Experimental results

- EuLu2Se4 (CaFe2O4 type): unit cell (measured) a = 12.378 Å, b = 14.643 Å, c = 4.048 Å
- AgNbO3 (orthorhombic perovskite, pseudocubic perovskite subcell, low-temperature phase): unit cell (measured) a = 3.91 Å, c = 3.94 Å
- Sr3Ti2O7 (I4/mmm, Ruddlesden-Popper n=2): unit cell (measured) a = 3.899 Å, c = 20.308 Å
- Co2FeGa (Fm-3m, L2_1): unit cell (measured) a = 5.737 Å
- Fe2O3 (γ, spinel type): unit cell (measured) a = 8.352 Å
- PbWSeO6 (triclinic): unit cell (measured) a = 6.869 Å, b = 7.24 Å, c = 10.904 Å
- NiTe2 (P-3m1, CdI2 type (C6)): unit cell (measured) a = 3.86 Å, c = 5.29 Å
- LaAlO3 (perovskite, cubic perovskite cell): unit cell (measured) a = 3.79 Å
- Al5Rh (decagonal quasicrystal, period along tenfold axis, rounded, along c): unit cell (measured) c = 16 Å
- Pd1.75MnSb: unit cell (measured) a = 6.381 Å
- Y3Al5O12 (Ia-3d, garnet, Ce-doped commercial phosphor SDL 3500): unit cell (measured) a = 12.022 Å
- CoCl2: unit cell (measured) a = 3.55 Å
- Ni60.8P1.3Sn37.9 (P63/mmc, Ni3Sn2 HT, InNi2 type, composition from microprobe): unit cell (measured) a = 4.128 Å, c = 5.202 Å
- NaAlH4 (I41/a, scheelite type): unit cell (measured) a = 5.024 Å, c = 11.353 Å
- VTe2 (P-3m1, CdI2 type): unit cell (measured) a = 3.689 Å, c = 6.405 Å
- Sr(Cd0.5U0.5)O3 (orthorhombic): unit cell (measured) a = 6.03 Å, b = 8.42 Å, c = 5.91 Å